Measured properties

## K2ScFSi4O10 (I4/m, narsarsukite type)
Lab-measured results
unit cell: a = 11.207 Å, c = 8.166 Å

## Zn (P63/mmc, hcp)
Lab-measured results
unit cell: a = 2.658 Å, c = 4.934 Å

## HgTe (F-43m, zincblende, 300 K)
Lab-measured results
unit cell: a = 6.462 Å

## Mo2C (orthorhombic)
Lab-measured results
unit cell: a = 4.735 Å, b = 6.025 Å, c = 5.21 Å

## Li2CoSiO4 (β_II, Pmn2_1)
Lab-measured results
unit cell: a = 6.255 Å, b = 5.358 Å, c = 4.935 Å

## Cs2Sn2S6 (triclinic)
Lab-measured results
unit cell: a = 7.289 Å, b = 7.597 Å, c = 6.796 Å

## (BiScO3)0.37(PbTiO3)0.63 (film, perovskite, pseudocubic cell, approximate)
Lab-measured results
unit cell: a = 4.05 Å

## KNO3 (Pbnm setting)
Lab-measured results
unit cell: b = 6.426 Å, c = 5.418 Å

## P4N4F8 (monoclinic)
Lab-measured results
unit cell: a = 7.4 Å, b = 13.83 Å, c = 5.16 Å

## SiC (393R, hexagonal axes)
Lab-measured results
unit cell: a = 3.079 Å

## CeInAg2 (Fm-3m, L21 type (Heusler))
Lab-measured results
unit cell: a = 7.108 Å

## LiNbO3 (congruent melt composition, 48.5 mol% Li)
Lab-measured results
unit cell: a = 5.148 Å, c = 13.863 Å

## Hg0.75Re0.25Sr2Ca2Cu3O8 (Hg-1223, vacuum annealed)
Lab-measured results
unit cell: a = 3.826 Å, c = 15.213 Å

## U3O7 (β, tetragonal)
Lab-measured results
unit cell: a = 5.363 Å, c = 5.531 Å

## Cu4Fe5S8 (haycockite)
Lab-measured results
unit cell: a = 10.71 Å, b = 10.71 Å, c = 31.56 Å

## Ni50.0Mn28.9Ga21.1 (14M martensite, pseudo-orthorhombic axes)
Lab-measured results
unit cell: a = 6.21 Å, b = 5.82 Å, c = 5.46 Å

## CeCo2NiH5.1 (R-3m, PuNi3 type)
Lab-measured results
unit cell: a = 4.97 Å, c = 32.88 Å

## Ag2HgGeS4 (orthorhombic)
Lab-measured results
unit cell: b = 6.871 Å

## (ZrO2)0.98(Y2O3)0.02 (P42/nmc, tetragonal, fluorite-type non-primitive cell, 298 K)
Lab-measured results
unit cell: c = 5.18 Å

## CsAl(NH2)4 (tetragonal)
Lab-measured results
unit cell: a = 7.579 Å, c = 5.375 Å

## KMgSO4Cl(H2O)2.75 (kainite)
Lab-measured results
unit cell: a = 19.76 Å, b = 16.26 Å, c = 9.57 Å

## La0.92Sr0.08Ga0.92Ti0.08O3 (powder, orthorhombic perovskite, Pbnm, 303 K)
Lab-measured results
unit cell: a = 5.528 Å, b = 5.492 Å, c = 7.768 Å

## Na (Im-3m, bcc)
Lab-measured results
unit cell: a = 4.25 Å

## AlSb (F-43m, zinc blende)
Lab-measured results
unit cell: a = 6.1 Å